Energy gap
- NaBr: 7.5 eV
- NiBr2: 3.5 eV